Experiments find that ZnO (298 K) has a breakdown field of 0.5 MV/cm.